Task: give the experimental result for ZrO2.
Answer: melting point 2978 K

Q: What melting point has been measured for Na2HPO4(H2O)12 (salt hydrate, melts in its water of crystallisation)?
A: 308 K.